In the laboratory, NiNb2O6 (at 5-500 kHz, along b, 298 K) shows a static permittivity of 23.8.